Experimental results

MgCl2 (given as specific gravity) | measured | density 2.33 g/cm³
S (amorphous, insoluble form) | measured | density 1.8 g/cm³
CuInSnS4 (cubic) | measured | density 4.86 g/cm³
NbB2 (P6/mmm, C32, hexagonal, calculated from lattice constants) | measured | density 7 g/cm³
GaAs (from 300 K density and measured thermal expansion, 600 K) | measured | density 5.289 g/cm³
Bi (solid at melting point, 544.55 K) | measured | density 9.71 g/cm³
Ca3(AsO4)2 (amorphous, 298 K) | measured | density 3.62 g/cm³
BaTiO3 (theoretical (fully dense) density) | measured | density 6.02 g/cm³
Ho | measured | density 8.734 g/cm³
Ga (C2/c, beta, metastable form, at its melting point) | measured | density 6.22 g/cm³
Ca(IO3)2 (P21/c, lautarite, 293 K) | measured | density 4.59 g/cm³
Ca4Al2SO10(H2O)12 (monosulfate, pseudo-hexagonal) | measured | density 1.99 g/cm³
La (β, 293 K) | measured | density 6.17 g/cm³
ZrC (cubic, 293 K) | measured | density 6.6 g/cm³
CuSO4 (β, 453 K) | measured | density 3.923 g/cm³
FeCl2(H2O)4 (P21/c, monoclinic) | measured | density 1.93 g/cm³
FeTiO3 (R-3, ilmenite) | measured | density 4.784 g/cm³
Cu2O(SO4) (dolerophanite, 298 K) | measured | density 4.171 g/cm³
RbCl (Fm-3m, rock salt, X-ray density, 300 K) | measured | density 2.825 g/cm³
Yb2O3 (cubic, theoretical density) | measured | density 9.25 g/cm³
MgSiO3 (powder, tetragonal garnet) | measured | density 3.556 g/cm³
Mg (P63/mmc, hcp, 923 K) | measured | density 1.64 g/cm³
Ag | measured | density 10.635 g/cm³
Sn2OF2 (C2/m) | measured | density 5.11 g/cm³